Experimental results

When AlSb (300 K) is measured, the elastic constant C12 is 44 GPa. Researchers measured Mg1.89Si0.97H0.33O4 (Fd-3m, hydrous ringwoodite (γ), hydrous, 2.2 wt% H2O) and found that its elastic constant C12 is 92 GPa. When BN (cubic, 298 K) is measured, the elastic constant C12 is 190 GPa. Researchers measured Mg2.21Fe0.57Ca0.30Al1.80Cr0.12Si3O12 (garnet, 298 K) and found that its elastic constant C12 is 108 GPa. When Ni (Fm-3m, fcc) is measured, the elastic constant C12 is 155 GPa. Researchers measured PbTe (Fm-3m, rock salt, 300 K) and found that its elastic constant C12 is 7 GPa. When Fe2SiO4 (fayalite, average of four dynamical data sets, 298 K) is measured, the elastic constant C12 is 94 GPa. When CuCl (F-43m, sphalerite, 300 K) is measured, the elastic constant C12 is 36 GPa. When Si (Fd-3m, diamond, 1477 K) is measured, the elastic constant C12 is 58 GPa. When V (Im-3m, bcc, 298 K) is measured, the elastic constant C12 is 120 GPa. Researchers measured Tb (hexagonal, 298 K) and found that its elastic constant C12 is 25 GPa. When Cu (298 K) is measured, the elastic constant C12 is 122 GPa. Researchers measured ZnO (hexagonal, 293 K) and found that its elastic constant C12 is 112 GPa. Researchers measured Au (298 K) and found that its elastic constant C12 is 162 GPa. When LiNbO3 (constant electric field) is measured, the elastic constant C12 is 57 GPa. Researchers measured KNbO3 (cubic) and found that its elastic constant C12 is 80 GPa.